Experimental results

composition & method & formation enthalpy [kJ/mol] \\
\hline
YbF3 (orthorhombic, 298 K) & experiment & -1660 \\
ZnSe (α, from 693-825 K data, 298 K) & experiment & -178 \\
GaCl3 (298 K) & experiment & -525 \\
FeS2 (298 K) & experiment & -172 \\